Cu (rolled, 293 K) | experimental | density 8.9 g/cm³